Values from experiment

formula, source, thermal conductivity [W/(m K)]
Pb (293 K), experimental, 34.75
"MgO (periclase, 300 K)", experimental, 59
"Ba2Ti9O20 (ceramic, commercial substrate)", experimental, 2.1
TiO2 (300 K), experimental, 6.7